In the laboratory, KBr (mid-infrared, as embedding medium) shows an electronic permittivity of 2.3.